Experimental results

- S (orthorhombic): heat capacity (experimental) 22 J/(mol K)